Experimental results

By experiment, one obtains for Ni3Mn (atomically disordered, for Mn-Mn) a bond length of 2.54 Å.
By experiment, one obtains for NaYGeO4 (Pna21, γ-Ca2SiO4 type, shortest of several, for Y-O) a bond length of 2.24 Å.
By experiment, one obtains for Ti (P63/mmc, hcp, for Ti-Ti, 298 K) a bond length of 2.89 Å.
Measurements on DyMn2O5 (Mn4+ site, octahedral, shortest bond, for Mn-O) yield a bond length of 1.873 Å.
By experiment, one obtains for Th3P4 (I-43d, Th3P4 type, longer set of four bonds, for Th-P) a bond length of 2.98 Å.
By experiment, one obtains for MgPt(CN)4Cl0.38(H2O)7 (tetragonal, for Pt-Pt) a bond length of 2.985 Å.
Measurements on BaBiO3 (C2/m, type 1 polymorph, monoclinic I2/m, Bi1-O1 bond, for Bi-O, 298 K) yield a bond length of 2.267 Å.
Measurements on Au (amorphous, film, first peak of W(r), for Au-Au, 77 K) yield a bond length of 2.89 Å.
Measurements on K2CuF4 (I4/mmm, K2NiF4 type, for Cu-F) yield a bond length of 1.91 Å.
Measurements on BiOCl (bismoclite, four equal Bi-O distances, for Bi-O) yield a bond length of 2.32 Å.
Measurements on Pt ((111) face, atoms of the (111) surface, for Pt-Pt, 4 K) yield a bond length of 2.78 Å.
By experiment, one obtains for LiErF4 (scheelite, for Li-F) a bond length of 1.897 Å.
By experiment, one obtains for As (amorphous, first maximum of radial distribution function, for As-As) a bond length of 2.49 Å.
Measurements on Bi (for Bi-Bi) yield a bond length of 3.1 Å.
Measurements on Mg (for Mg-Mg, 298 K) yield a bond length of 3.2 Å.
Measurements on Cs2KCuF6 (Fm-3m, for Cu-F) yield a bond length of 1.83 Å.